Values from experiment

composition & method & static permittivity \\
\hline
PbTiO3 (ceramic, poled, approximate) & experiment & 200 \\